Experimental results

formula, source, core-level binding energy [eV]
"ZrO2 (3d5/2, for Zr)", lab-measured, 182.2
"NiO (powder, O 1s, lattice oxygen, unmilled powder, for O)", lab-measured, 529.4